Q: What Young's modulus has been measured for ThO2 (ceramic, 3.73% porosity)?
A: 229 GPa.

Task: give the experimental result for Mg (fibre).
Answer: Young's modulus 41 GPa

Q: What Young's modulus has been measured for Zr (P63/mmc, α, hcp)?
A: 95.5 GPa.

Q: What Young's modulus has been measured for BeO?
A: 352 GPa.

Task: give the experimental result for MgSiO3 (ceramic).
Answer: Young's modulus 90 GPa

Task: give the experimental result for BaTiO3 (polycrystal, tetragonal, 293 K).
Answer: Young's modulus 178 GPa

Q: What Young's modulus has been measured for Ag (fcc, commercially pure, 99.9+%, 293 K)?
A: 75.8 GPa.

Q: What Young's modulus has been measured for SiC (whisker)?
A: 600 GPa.

Task: give the experimental result for Al2O3.
Answer: Young's modulus 420 GPa

Q: What Young's modulus has been measured for Ag (polycrystal, cast block, average over directions)?
A: 76.4 GPa.

Q: What Young's modulus has been measured for BaTiO3 (ceramic, commercial ceramic, 298 K)?
A: 118 GPa.

Q: What Young's modulus has been measured for U (298 K)?
A: 210 GPa.

Task: give the experimental result for CrN (Fm-3m, B1).
Answer: Young's modulus 323.6 GPa

Q: What Young's modulus has been measured for TiB2 (polycrystal, purity > 98%, 296 K)?
A: 565 GPa.

Q: What Young's modulus has been measured for Al6Si2O13 (ceramic, mullite, full density, 298 K)?
A: 229.9 GPa.

Q: What Young's modulus has been measured for Pt0.678Rh0.322 (20% Rh, taken as weight percent)?
A: 215 GPa.